Laboratory data

| compound | spontaneous polarisation [μC/cm²], measured |
|---|---|
| SbSI (273 K) | 22 |
| YMnO3 (maximum value over temperature) | 5.6 |
| RbHSO4 (along [001]) | 0.8 |
| NaNO2 (room-temperature or maximum value) | 11 |